Reported measurements

formula, source, activation energy of diffusion [kJ/mol]
"Pb (above 400 K, for Ag)", measured, 60
"Al2O3 (high-temperature regime, crushed crystal, recalculated with BET surface area, for O)", measured, 636
"Ag (for Ti, 1051 to 1220 K)", measured, 198
"Ge (for Au, 1000 to 1200 K)", measured, 242
"Al (approximate value, for Cu)", measured, 136
Cu2O (for O), measured, 164
"Fe (Im-3m, α, interstitial diffusion, slope read from Arrhenius plot of measured data, for N)", measured, 77
"SiC (α, N-doped, self-diffusion, for Si)", measured, 789
"W (polycrystal, very low N content, for N, 873 to 1073 K)", measured, 224
"CoO (Fm-3m, rock-salt, intrinsic, for O)", measured, 398
"Zr (Im-3m, polycrystal, β, for U, 1223 to 1573 K)", measured, 111
"TiAl (P4/mmm, L1_0, fit below 1470 K, for Fe)", measured, 252